Reported measurements

| formula | linear thermal expansion coefficient [10⁻⁶/K], lab-measured |
|---|---|
| Ce0.30Co2.57Fe1.43Sb11.98 (skutterudite, p-type, up to 450 C) | 11.5 |
| Y2Ti2O7 (293 to 1293 K) | 11 |